Values from experiment

composition	unit cell (lab-measured)
V42Fe8.3Ti27Cr22.7 (Im-3m, bcc)	a = 3.036 Å